Measurements on Hg (γ (orthorhombic), to delta-Hg (hcp)) yield a transition pressure of 37 GPa.
Measurements on Ag2O (Pn-3m, powder, cuprite, to hexagonal structure, approximate) yield a transition pressure of 0.4 GPa.